Values from experiment

Q: What saturation magnetisation has been measured for NdFe11TiN (ThMn12 type)?
A: 1.37 T.

Task: give the experimental result for Gd1.35Y1.64Pb0.02Fe3.93Mn0.62Ga0.43O12 (film, (110) epitaxial garnet film).
Answer: saturation magnetisation 0.0452 T

Task: give the experimental result for Dy (0 K).
Answer: saturation magnetisation 3.669 T

Task: give the experimental result for Ba2Co2Fe12O22 (443 K).
Answer: saturation magnetisation 0.182 T

Task: give the experimental result for Ni (298 K).
Answer: saturation magnetisation 0.6165 T

Q: What saturation magnetisation has been measured for FeOOH (goethite (α), weak ferromagnetism (defect moment) of an antiferromagnet, approximate)?
A: 0.0025 T.

Q: What saturation magnetisation has been measured for Fe2O3 (maghemite (γ))?
A: 0.5 T.

Task: give the experimental result for Fe (electrolytic iron, saturation induction Bs).
Answer: saturation magnetisation 2.15 T

Q: What saturation magnetisation has been measured for Sm0.55Tb0.45FeO3 (weak ferromagnetism of canted antiferromagnet, along easy axis, 298 K)?
A: 0.0108 T.

Task: give the experimental result for Fe0.57Mn0.43 (film, body-centred tetragonal, strained 1.3 nm layers in superlattice with Ir(100), 300 K).
Answer: saturation magnetisation 0.503 T

Q: What saturation magnetisation has been measured for Ni0.799Fe0.170Mo0.031 (79% Ni, 5% Mo, hydrogen annealed sheet)?
A: 0.79 T.

Task: give the experimental result for Fe67Co18B15 (amorphous, saturation induction, metallic glass, 298 K).
Answer: saturation magnetisation 1.81 T

Q: What saturation magnetisation has been measured for Y1.2Ca0.75Sm0.3Tm0.75Fe4.25Ge0.75O12 (film, garnet, 0.87 um LPE film on Gd3Ga5O12, nominal rare-earth content from melt)?
A: 0.047 T.

Task: give the experimental result for Fe3O4 (Fd-3m, inverse spinel, 290 K).
Answer: saturation magnetisation 0.608 T

Task: give the experimental result for CoFe2O4 (Fd-3m, spinel, 0 K).
Answer: saturation magnetisation 0.6 T

Q: What saturation magnetisation has been measured for Fe (spontaneous magnetisation, 0 K)?
A: 2.2 T.

Task: give the experimental result for Y2Fe17 (P63/mmc, Th2Ni17 type, 298 K).
Answer: saturation magnetisation 0.84 T

Q: What saturation magnetisation has been measured for Ni0.4Zn0.6Mn0.02Fe1.9O4 (ceramic, at sample density 5.20 g/cm3, not corrected to X-ray density, 298 K)?
A: 0.406 T.

Q: What saturation magnetisation has been measured for Li0.5Fe2.5O4 (inverse spinel, 298 K)?
A: 0.364 T.

Task: give the experimental result for Fe0.942Si0.058 (polycrystal, 3 wt% Si, 25 um ribbon).
Answer: saturation magnetisation 1.97 T

Task: give the experimental result for Co0.7Zn0.3Fe2O4 (Fd-3m, polycrystal, spinel, 393 K).
Answer: saturation magnetisation 0.338 T

Task: give the experimental result for CrBr3 (extrapolated to 0 K, 0 K).
Answer: saturation magnetisation 0.35 T

Task: give the experimental result for CoCO3 (spontaneous weak ferromagnetic moment of canted antiferromagnet, not sublattice saturation, in the basal plane).
Answer: saturation magnetisation 0.0603 T

Q: What saturation magnetisation has been measured for Fe (bcc, 0 K)?
A: 2.12 T.

Q: What saturation magnetisation has been measured for NiFe2O4 (Fd-3m, spinel, 0 K)?
A: 0.38 T.

Q: What saturation magnetisation has been measured for Fe (298 K)?
A: 2.136 T.

Task: give the experimental result for FeNi3 (Pm-3m, Cu3Au (L1_2) type, ordered, 298 K).
Answer: saturation magnetisation 1.265 T

Q: What saturation magnetisation has been measured for Fe0.25Ni0.30Pt0.45 (P4/mmm, film, L1_0, 298 K)?
A: 0.999 T.

Q: What saturation magnetisation has been measured for Mn0.4Zn0.6Fe2O4 (film, 72 um polycrystalline film on Si, as deposited at 650 C)?
A: 0.4 T.

Q: What saturation magnetisation has been measured for Mn0.84Fe2.16O4?
A: 0.591 T.

Task: give the experimental result for Fe3O4 (Fd-3m, film, inverse spinel, typical, evaporated or sputtered recording film).
Answer: saturation magnetisation 0.503 T

Q: What saturation magnetisation has been measured for Y2GdFe5O12 (Ia-3d, polycrystal, garnet)?
A: 0.12 T.